The band gap is 2.8 eV for Tl4CdI6, 1.71 eV for Tl2CdGeSe4, 2.6 eV for Tl2Ge2S5 and 1.6 eV for Tl4GeSe4.